## GaAs (undoped semi-insulating, seed end of crystal, lowered by defects, Hall, 298 K)
Experimental results
electron mobility: 4800 cm²/(V s)

## Si (1e+15 carriers per cm³, n-type, As-doped, approximate value read from graph, drift, 300 K)
Experimental results
electron mobility: 1300 cm²/(V s)

## ZnSe (purest material, drift, 300 K)
Experimental results
electron mobility: 540 cm²/(V s)

## ZnO (P63mc, 1e+16 carriers per cm³, wurtzite, approximate peak value, nominally undoped n-type, Hall, 50 to 60 K)
Experimental results
electron mobility: 1000 cm²/(V s)

## SiC (F-43m, film, 7.2e+17 carriers per cm³, 3C, n-type, N-doped epilayer, Hall)
Experimental results
electron mobility: 361 cm²/(V s)

## InP (5.7e+08 carriers per cm³, Fe-doped semi-insulating, as-grown, Hall)
Experimental results
electron mobility: 1500 cm²/(V s)

## Ga2O3 (C2/m, 5.1e+18 carriers per cm³, β, optical mobility from plasma broadening, taking m*=0.28; n-type, Sn-doped, along c*)
Experimental results
electron mobility: 41 cm²/(V s)

## InP (1.3e+13 carriers per cm³, undoped, annealed, conductive, Hall)
Experimental results
electron mobility: 4470 cm²/(V s)

## Ga2O3 (C2/m, β, Sn-doped n-type, floating-zone grown)
Experimental results
electron mobility: 49.3 cm²/(V s)

## ZnO (film, 1.4e+19 carriers per cm³, undoped, PLD at 40 Pa O2, as-deposited)
Experimental results
electron mobility: 86.37 cm²/(V s)

## Ga0.85Al0.15Sb (polycrystal, n-type, Te-doped, apparent mobility, Hall, 77 K)
Experimental results
electron mobility: 560 cm²/(V s)

## GaAs (1.4e+17 carriers per cm³, n-type, Bridgman-grown, mainly silicon contaminated, 300 K)
Experimental results
electron mobility: 4100 cm²/(V s)